{"formula": "K2TeCl6", "source": "lab-measured", "melting point [°C]": 570}
{"formula": "ErCl3", "source": "lab-measured", "melting point [°C]": 777}
{"formula": "Sm(BrO3)3(H2O)9", "source": "lab-measured", "melting point [°C]": 75}
{"formula": "Na2Mo4O13 (incongruent)", "source": "lab-measured", "melting point [°C]": 515}
{"formula": "SF4 (triple point)", "source": "lab-measured", "melting point [°C]": -121}
{"formula": "TaCo2 (λ2, congruent)", "source": "lab-measured", "melting point [°C]": 1650}
{"formula": "LiCl", "source": "lab-measured", "melting point [°C]": 598}
{"formula": "CaAl2O4 (incongruent)", "source": "lab-measured", "melting point [°C]": 1602}